Reported measurements

W (for C, 1373 to 3073 K) by measurement -> diffusion prefactor D0 0.012 cm²/s